- Al0.49Cu0.51 (η2, 298 K): formation enthalpy (experimental) -20 kJ/mol
- NiS (nonstoichiometric compound, 298 K): formation enthalpy (experimental) -92.88 kJ/mol
- Ni2O3 (298 K): formation enthalpy (experimental) -487 kJ/mol
- Be(OH)2 (298.15 K): formation enthalpy (experimental) -907.1 kJ/mol
- W3O8: formation enthalpy (experimental) -2270 kJ/mol
- SmF3: formation enthalpy (experimental) -1700 kJ/mol
- Ag7TlS4 (298 K): formation enthalpy (experimental) -192 kJ/mol
- NaIO3 (298 K): formation enthalpy (experimental) -482 kJ/mol
- Lu2O3 (Ia-3, C-type cubic (bixbyite), 298 K): formation enthalpy (experimental) -1880 kJ/mol
- Al(NO3)3(H2O)9 (P21/c, 298 K): formation enthalpy (experimental) -3756 kJ/mol
- Mg(ClO4)2 (298 K): formation enthalpy (experimental) -588.5 kJ/mol
- Ti2O3 (R-3c, Al2O3 type): formation enthalpy (experimental) -1536 kJ/mol
- B4C (R-3m, 298.15 K): formation enthalpy (experimental) -71.1 kJ/mol
- PdCl2 (298 K): formation enthalpy (experimental) -184 kJ/mol
- Al5Co2 (ε): formation enthalpy (experimental) -294 kJ/mol
- BeAl6O10 (298 K): formation enthalpy (experimental) -5624 kJ/mol